Measured properties

In the laboratory, Ni2SiO4 (Fd-3m, γ, spinel, 298 to 973 K) shows a volume thermal expansion coefficient of 26.8 10⁻⁶/K.
In the laboratory, RbCl (mean over range, 194 to 273 K) shows a volume thermal expansion coefficient of 99 10⁻⁶/K.
In the laboratory, BAs (F-43m, zincblende) shows a volume thermal expansion coefficient of 11.55 10⁻⁶/K.
In the laboratory, SbBr3 (194 to 290 K) shows a volume thermal expansion coefficient of 260 10⁻⁶/K.
In the laboratory, HfW2O8 (cubic, from lattice parameter, 520 K) shows a volume thermal expansion coefficient of -20.1 10⁻⁶/K.
According to lab measurements, Al2SiO5 (andalusite, 298 to 1273 K) has a volume thermal expansion coefficient of 22.8 10⁻⁶/K.
In the laboratory, Fe2SiO4 (olivine) shows a volume thermal expansion coefficient of 31.9 10⁻⁶/K.
According to lab measurements, Bi (solid at melting point) has a volume thermal expansion coefficient of 40 10⁻⁶/K.